Experimental results

As measured, Li1.09Mn0.423Ni0.250Co0.237O2 (R-3m, powder, R-3m layered, superstructure peaks practically absent) is found to have a unit cell of a = 2.858 Å, c = 14.245 Å.

Na2ThF6 (β2) was studied experimentally, and its unit cell equals a = 5.99 Å, c = 3.81 Å.